composition & method & cohesive energy [kJ/mol] \\
\hline
Ba (standard enthalpy of atomisation) & experiment & 177 \\
B (atomization enthalpy at 298 K, 298 K) & experiment & 561 \\
Be (enthalpy of atomisation at 298 K, not 0 K, 298 K) & experiment & 324 \\
Zn (standard enthalpy of atomisation at 298 K, 298 K) & experiment & 130 \\
LiI (sum over several changes of state) & experiment & 544 \\
Ni (enthalpy of atomisation at 298 K, not 0 K, 298 K) & experiment & 430.1 \\
Ir (sublimation enthalpy at 25 C, 298 K) & experiment & 690 \\
Sn (standard enthalpy of atomisation) & experiment & 301.2 \\
Be (enthalpy of atomization at 298.15 K, 298.15 K) & experiment & 324.3 \\
InAs (zinc blende) & experiment & 549 \\
Tl (sublimation enthalpy at 298.15 K, 298 K) & experiment & 181 \\
Pb (fcc) & experiment & 196.7 \\
Na (sublimation enthalpy, rounded) & experiment & 108 \\
RbCl & experiment & 639 \\
Sn (sublimation enthalpy at 298.15 K, 298 K) & experiment & 301 \\
Lu (atomization enthalpy at 298 K, not 0 K, 298 K) & experiment & 427.6 \\